Laboratory data

Experiment gives GaP (p-type, 80 K) a thermal conductivity of 450 W/(m K).
Experiments find that Y2.7Yb0.3Al5O12 (approximate value) has a thermal conductivity of 7 W/(m K).
Experiment gives Pr (total, at twice the Debye temperature) a thermal conductivity of 12 W/(m K).
Experiments find that Pb (fcc, room temperature or 0-100 C mean) has a thermal conductivity of 34.7 W/(m K).
Experiments find that Mg2SiO4 (forsterite) has a thermal conductivity of 5.12 W/(m K).
Experiments find that BeO (ceramic, 373 K) has a thermal conductivity of 219.8 W/(m K).
Experiments find that BiCuSeO (ceramic, lattice part, undoped, 323 K) has a thermal conductivity of 0.66 W/(m K).
Experiments find that TiO2 (polycrystal, 1000 K) has a thermal conductivity of 3.5 W/(m K).
Experiment gives Si (typical value) a thermal conductivity of 145 W/(m K).
Experiment gives Cu (pure, 291 K) a thermal conductivity of 373 W/(m K).
Experiment gives Si3N4 (ceramic, 298 K) a thermal conductivity of 15.1 W/(m K).
Experiments find that SiO2 (low quartz, along c, 298 K) has a thermal conductivity of 10 W/(m K).
Experiments find that Ge (293 K) has a thermal conductivity of 61.6 W/(m K).
Experiment gives SiO2 (amorphous, 573 K) a thermal conductivity of 1.72 W/(m K).
Experiments find that CeO2 (ceramic, bulk density 6.20 g/cm3, not fully dense, 366 K) has a thermal conductivity of 10.9 W/(m K).
Experiments find that Pt0.899Ir0.101 (373 K) has a thermal conductivity of 31.401 W/(m K).